Laboratory data

[measured] CdGeP2: formation enthalpy = -97 kJ/mol
[measured] Al2O3: formation enthalpy = -1680 kJ/mol
[measured] KAlSi3O8 (sanidine, 298 K): formation enthalpy = -3960 kJ/mol
[measured] PbSiO3 (298 K): formation enthalpy = -1140 kJ/mol
[measured] AgI (iodargyrite, 298 K): formation enthalpy = -62 kJ/mol
[measured] TiC (Fm-3m, NaCl type, 298 K): formation enthalpy = -185 kJ/mol
[measured] CdS (298 K): formation enthalpy = -155 kJ/mol
[measured] HgCl2 (Pnma, 298.15 K): formation enthalpy = -230 kJ/mol